{"formula": "ZnO ((0001) face, chemically cleaned, air-exposed, ideality factor 1.2, with Ag)", "source": "experimental", "Schottky barrier for electrons [eV]": 0.8}
{"formula": "GaAs (n-type, Ti/Au electrode, with Ti)", "source": "experimental", "Schottky barrier for electrons [eV]": 0.7}
{"formula": "Ge (n-type, with Al)", "source": "experimental", "Schottky barrier for electrons [eV]": 0.34}
{"formula": "SiC (P63mc, film, 4H, n-type epilayer 50 um, ideality factor 1.5, with Ni, 298 K)", "source": "experimental", "Schottky barrier for electrons [eV]": 1.54}
{"formula": "SiO2 (amorphous, film, effective barrier, wet thermal oxide, forming gas annealed 400 C 20 min, before irradiation, with Al)", "source": "experimental", "Schottky barrier for electrons [eV]": 3.1}
{"formula": "ZnO ((000-1) face, low-defect crystal, oxygen plasma cleaned in vacuum, ideality factor 1.3, with Au)", "source": "experimental", "Schottky barrier for electrons [eV]": 0.77}
{"formula": "GaN ((-12-10) face, n-type, UHV cleaved, with Au)", "source": "experimental", "Schottky barrier for electrons [eV]": 1.56}
{"formula": "CdP2 (2e+17 carriers per cm³, n-type, electrochemically deposited metal, cleaved surface, with Cu)", "source": "experimental", "Schottky barrier for electrons [eV]": 0.85}
{"formula": "Si ((111) face, epitaxial Pb, Si(111)(7x7)-Pb interface structure, with Pb)", "source": "experimental", "Schottky barrier for electrons [eV]": 0.7}
{"formula": "Si (lightly doped n-type, with W)", "source": "experimental", "Schottky barrier for electrons [eV]": 0.65}
{"formula": "KBr (evaporated Ag on cleaved face, Fowler plot, with Ag)", "source": "experimental", "Schottky barrier for electrons [eV]": 4.3}
{"formula": "SrTiO3 (Nb-doped n-type; contact is LSMO (La-Sr manganite, composition not stated); zero bias, 120 K)", "source": "experimental", "Schottky barrier for electrons [eV]": 0.67}
{"formula": "GaAs ((110) face, n-type, clean surface, with Mn)", "source": "experimental", "Schottky barrier for electrons [eV]": 0.75}
{"formula": "Si ((111) face, n-type, with Pt)", "source": "experimental", "Schottky barrier for electrons [eV]": 0.85}
{"formula": "Si (n-type Si, with HfSi2)", "source": "experimental", "Schottky barrier for electrons [eV]": 0.54}
{"formula": "Mg(OH)2 (film, passive film grown on the metal, in electrolyte, with Mg)", "source": "experimental", "Schottky barrier for electrons [eV]": 2.15}
{"formula": "InP (n-type, bromine-methanol etched surface, with Au)", "source": "experimental", "Schottky barrier for electrons [eV]": 0.4}
{"formula": "GaAs (with Sb, 300 K)", "source": "experimental", "Schottky barrier for electrons [eV]": 0.86}
{"formula": "GaAs ((100) face, n-type, contact grown at 350 C, annealed at about 580 C, approximate, with Sc0.32Er0.68As)", "source": "experimental", "Schottky barrier for electrons [eV]": 1.03}
{"formula": "AlAs (F-43m, zincblende, with Au, 300 K)", "source": "experimental", "Schottky barrier for electrons [eV]": 1.2}
{"formula": "GaAs (n-type, cleaned in sealed N2 ambient, essentially oxide-free, with Pt)", "source": "experimental", "Schottky barrier for electrons [eV]": 0.98}
{"formula": "Si (n-type, vacuum-cleaved surface, with Au, 298 K)", "source": "experimental", "Schottky barrier for electrons [eV]": 0.79}
{"formula": "Ga2O3 (C2/m, β, n-type, e-beam evaporated contact, ideality factor 1.08, with Au)", "source": "experimental", "Schottky barrier for electrons [eV]": 1.1}
{"formula": "GaP (n-type, with Cu)", "source": "experimental", "Schottky barrier for electrons [eV]": 1.34}